Laboratory data

| formula | density [g/cm³], lab-measured |
|---|---|
| Ca5Ga2As6 (orthorhombic, directly measured) | 4.11 |
| CaCO3 (R-3c, calcite, from specific gravity) | 2.72 |
| Pb4S3I2 (orthorhombic, calculated from X-ray cell; high-pressure phase, quenched) | 7.564 |
| H2O (ice, 253 K) | 0.9203 |
| W2C | 17.15 |
| Ni(ClO3)2(H2O)6 (Pa-3) | 2.07 |
| CaH2 (298 K) | 1.902 |
| (K0.8Na0.05Rb0.06)2(Al0.6Li0.4)4(Li0.9)2(Al0.4Si3.6)2O20((OH)0.24F0.75)4 (C2/c, lepidolite 2M1, from X-ray cell) | 2.724 |
| Li (initial density of shock-compression sample) | 0.53 |
| MoBr2 (290.65 K) | 4.88 |
| KrF2 (solid) | 3.22 |
| TaS2 (2s) | 6.93 |
| Te0.14Se0.86 (amorphous) | 4.54 |
| Be2C (given as specific gravity) | 2.44 |
| P (α-white (cubic)) | 1.85 |
| RbCl (90 K) | 2.8572 |